Experimental results

Experiments find that W2B5 has a density of 13.111 g/cm³.
Experiments find that As2S3 (P21/c, orpiment, from X-ray cell) has a density of 3.49 g/cm³.